Measured properties

Mn4Si7 (P-4c2, 298 K) | lab-measured | unit cell a = 5.532 Å
MnAs0.9P0.1 (powder, MnP type, 298 K) | lab-measured | unit cell a = 3.597 Å, b = 6.218 Å, c = 5.63 Å
Cs2Ga6Ge3Se14 (trigonal) | lab-measured | unit cell a = 7.64 Å, c = 13.587 Å
NdB6 (Pm-3m, CaB6 type) | lab-measured | unit cell a = 4.128 Å
TlCl (99.999% purity) | lab-measured | unit cell a = 3.842 Å
CsZnAlF6 (CsAgFeF6 type) | lab-measured | unit cell a = 7.212 Å, b = 7.078 Å, c = 10.135 Å
(NH4)2CuCl4(H2O)2 (H4_1) | lab-measured | unit cell a = 7.6 Å, c = 7.98 Å
Sm2S3 (I-43d, film, Th3P4 type, polycrystalline film) | lab-measured | unit cell a = 8.44 Å